Values from experiment

In the laboratory, KCr(SO4)2 (H3_2) shows a unit cell of a = 4.75 Å, c = 8.05 Å.